When Fe0.5Co0.5 (disordered, 298 K) is measured, the magnetic anisotropy constant is -0.015 MJ/m³. Researchers measured Sm0.5Y2.5Fe5O12 (garnet, K1, in 2.2 T field, field dependent, 77 K) and found that its magnetic anisotropy constant is -0.037 MJ/m³. When Co (uniaxial Ku1, 293 K) is measured, the magnetic anisotropy constant is 0.53 MJ/m³. When Ni0.75Fe2.25O4 (K1, 293 K) is measured, the magnetic anisotropy constant is -0.0048 MJ/m³.